As measured, RhIn (Pm-3m, CsCl type (B2)) is found to have a unit cell of a = 3.2 Å.

As measured, Cs2MoO(O2)Cl4 (Fm-3m, K2PtCl6 type) is found to have a unit cell of a = 10.18 Å.

Pb2Sr2YCu3O8 was studied experimentally, and its unit cell equals a = 5.39 Å, b = 5.43 Å, c = 15.73 Å.

As measured, CsCl (Fm-3m, rock-salt) is found to have a unit cell of a = 7.034 Å.

As measured, Ge (undoped) is found to have a unit cell of a = 5.656 Å.

As measured, FePt (Fm-3m, disordered fcc, approximate) is found to have a unit cell of a = 3.82 Å.

As measured, Cu3(CO3)2(OH)2 (azurite) is found to have a unit cell of a = 4.97 Å, b = 5.84 Å, c = 10.29 Å.

MgLa (Pm-3m, B2) was studied experimentally, and its unit cell equals a = 3.98 Å.